neodymium oxide
Forbidden gap: 4.6 eV

CsNdNb2O7
Forbidden gap: 3.64 eV